In the laboratory, KFeF3 (Pm-3m, cubic perovskite) shows a unit cell of a = 4.121 Å.